{"formula": "BaO", "source": "experimental", "band gap [eV]": 3.7}
{"formula": "In0.5Ga0.5P (lattice-matched to GaAs)", "source": "experimental", "band gap [eV]": 2.0}
{"formula": "CdTe (direct, approximate)", "source": "experimental", "band gap [eV]": 1.5}
{"formula": "AlN (direct, optical absorption, 5 K)", "source": "experimental", "band gap [eV]": 6.3}
{"formula": "MoO3 (α)", "source": "experimental", "band gap [eV]": 3.1}
{"formula": "ZnS (direct (Γ), extrapolated to 0 K, 0 K)", "source": "experimental", "band gap [eV]": 3.9}
{"formula": "ReSi1.75 (from high-temperature intrinsic region, resistivity vs temperature)", "source": "experimental", "band gap [eV]": 0.2}
{"formula": "InSb (direct, 77 K)", "source": "experimental", "band gap [eV]": 0.2}
{"formula": "AlAs (F-43m, zincblende, indirect, 4 K)", "source": "experimental", "band gap [eV]": 2.2}
{"formula": "GaSe (0 K)", "source": "experimental", "band gap [eV]": 2.1}
{"formula": "Be0.1Zn0.9O (wurtzite)", "source": "experimental", "band gap [eV]": 3.5}
{"formula": "CsCdTbSe3 ((001) face, orthorhombic)", "source": "experimental", "band gap [eV]": 2.6}
{"formula": "BN (adamantine, 300 K)", "source": "experimental", "band gap [eV]": 6.5}
{"formula": "LuRhO3", "source": "experimental", "band gap [eV]": 2.2}
{"formula": "C (insulating carbon (diamond))", "source": "experimental", "band gap [eV]": 5.3}
{"formula": "Ag2HgSnS4 (wurtzite-stannite)", "source": "experimental", "band gap [eV]": 1.3}